Reported measurements

Experiment gives Co0.734Ta0.266 (P63/mmc, γ-Co2Ta, MgNi2 type, X-ray density, Co-rich, 52.7 wt% Ta) a density of 12.36 g/cm³.
Experiments find that PbF2 (Fm-3m, fluorite, X-ray density, 300 K) has a density of 7.79 g/cm³.
Experiments find that PuOF (tetragonal, 293 K) has a density of 9.76 g/cm³.
Experiment gives RbBr (273 K) a density of 3.358 g/cm³.
Experiment gives KNaCuSi4O10 (litidionite, triclinic) a density of 2.75 g/cm³.
Experiments find that As (hexagonal) has a density of 5.7 g/cm³.
Experiments find that Ni3S4 (Fd-3m, polydymite) has a density of 4.7 g/cm³.
Experiment gives Al2O3 (ceramic, near-full-density sintered or hot-pressed) a density of 3.97 g/cm³.
Experiment gives SnO2 (cassiterite) a density of 6.992 g/cm³.
Experiments find that SiO2 (P6222, high quartz, high-temperature phase) has a density of 2.51 g/cm³.
Experiments find that YbGeSe3 (triclinic) has a density of 4.01 g/cm³.
Experiment gives AgCl (cerargyrite, specific gravity of mineral) a density of 5.55 g/cm³.
Experiments find that BaTiSi3O9 (P-6c2, benitoite) has a density of 3.65 g/cm³.
Experiments find that Rb2Ca2V10O28(H2O)15 has a density of 2.05 g/cm³.
Experiments find that SiO2 (quartz, typical value, 293 K) has a density of 2.7 g/cm³.
Experiments find that Mg(NO3)2(H2O)6 (P21/c) has a density of 1.6363 g/cm³.